formula, source, linear thermal expansion coefficient [10⁻⁶/K]
"KTh2(PO4)3 (monoclinic, along b, 298 to 1173 K)", experimental, 6.7
"K (Im-3m, bcc, 293 K)", experimental, 83
"SiO2 (β-quartz, in the basal plane, 873 to 1273 K)", experimental, -1.7
"Al (fcc, 293 to 373 K)", experimental, 24
Se (amorphous), experimental, 56
La (293 to 313 K), experimental, 5
(ZrO2)0.92(Sc2O3)0.08 (ceramic), experimental, 11
Ta2O5 (300 to 673 K), experimental, 0.8
"YCa4O(BO3)3 (along c, 293 to 473 K)", experimental, 9.2
"TiO2 (tetragonal, along c)", experimental, 9
"HfO2 (ceramic, 293 to 1773 K)", experimental, 7.1
"SiC (ceramic, average)", experimental, 3.5